Experimental results

## Ca3Rh4Ge13 (cP40, Pr3Rh4Sn13 type)
Experimental results
superconducting temperature: 2.1 K

## Tl0.5Pb0.5Sr2Ca2Cu3O9
Experimental results
superconducting temperature: 118 K